## Ni79.5Mo2.5Fe18 (Mo-Permalloy, nominal composition from wt%)
Experimental results
saturation magnetisation: 0.867 T

## Co (low-temperature limit)
Experimental results
saturation magnetisation: 1.82 T

## Gd2.8La0.2Fe5O12 (Ia-3d, garnet)
Experimental results
saturation magnetisation: 0.025 T

## Li0.2Zn0.6Fe2.2O4 (ceramic, spinel, not corrected for porosity, overall density 4.72 g/cm3)
Experimental results
saturation magnetisation: 0.284 T

## Sm1.2Lu1.8Fe5O12 (Ia-3d, film, garnet, 4piMs of bubble material)
Experimental results
saturation magnetisation: 0.175 T

## Ni (Fm-3m, fcc, approximate value)
Experimental results
saturation magnetisation: 0.6 T

## Fe (Im-3m, film, bcc, typical, sputtered recording film)
Experimental results
saturation magnetisation: 2.011 T

## CuFe2O4 (0 K)
Experimental results
saturation magnetisation: 0.199 T

## MnAl
Experimental results
saturation magnetisation: 0.622 T

## YFeO3 (orthorhombic distorted perovskite, weak ferromagnetism of canted antiferromagnet, along c)
Experimental results
saturation magnetisation: 0.0105 T

## BaZnFe17O27 (P63/mmc, polycrystal, W, crystal-oriented sample, 293 K)
Experimental results
saturation magnetisation: 0.478 T

## Co (P63/mmc, film, hcp, 298 K)
Experimental results
saturation magnetisation: 1.759 T

## Sm2(Co0.8Fe0.2)17
Experimental results
saturation magnetisation: 1.38 T

## Ni0.50Co0.50 (298 K)
Experimental results
saturation magnetisation: 1.26 T

## MgFe2O4 (Fd-3m, spinel, 0 K)
Experimental results
saturation magnetisation: 0.176 T

## CrO2 (approximate value)
Experimental results
saturation magnetisation: 0.628 T